Table 9. Band gap of some solids
Material	$E_g$ (eV)
tin sesquisulfide (Sn₂S₃)	1.1
K₂Hg₃Sn₂S₈	2.4